Measured properties

formula	cohesive energy (experimental) [eV per atom]
C (Fd-3m, diamond)	7.4
Rh (fcc)	5.7
Cs	0.8
TlI	2.1